According to lab measurements, NaClO4 (F-43m, cubic (H0_5), with decomposition) has a melting point of 482 °C. According to lab measurements, TaC (cubic face-centered) has a melting point of 3880 °C. In the laboratory, CsBr shows a melting point of 637 °C. According to lab measurements, SOCl2 has a melting point of -101 °C. In the laboratory, Ag (ccp) shows a melting point of 961 °C. According to lab measurements, ScCl3 (AsI3 type) has a melting point of 966 °C. In the laboratory, NbC0.95 (Fm-3m, NaCl type) shows a melting point of 3500 °C. According to lab measurements, KCdF3 has a melting point of 949 °C. In the laboratory, Si (approximate, rounded value) shows a melting point of 1400 °C. In the laboratory, Ga6SnTe10 (rhombohedral, incongruent) shows a melting point of 710 °C. According to lab measurements, Ag2HgSnS4 (orthorhombic, congruent) has a melting point of 660 °C. In the laboratory, Si (Fd-3m, diamond) shows a melting point of 1420 °C. According to lab measurements, Mg3(VO4)2 has a melting point of 1140 °C. In the laboratory, FeCl2 shows a melting point of 672 °C. According to lab measurements, CuCl2 has a melting point of 622 °C. In the laboratory, NaBH4 (Fm-3m, face-centred cubic) shows a melting point of 505 °C. In the laboratory, Er2S3 shows a melting point of 1630 °C. In the laboratory, Mn2O7 shows a melting point of 5 °C. In the laboratory, HfC (Fm-3m, rocksalt, congruent) shows a melting point of 3930 °C. In the laboratory, CdGa2Se4 (congruent) shows a melting point of 963 °C. In the laboratory, Tl2HgGeSe4 (tetragonal, congruent) shows a melting point of 489 °C. In the laboratory, SrAl2Si2O8 shows a melting point of 1660 °C. According to lab measurements, Pb6Bi2Se9 (orthorhombic, congruent) has a melting point of 990 °C. According to lab measurements, Ag2Te (β (hessite)) has a melting point of 960 °C.